Experimental results

Measurements on V3Ga (wire core in vanadium sheath, annealed 1300 C) yield a superconducting temperature of 16 K.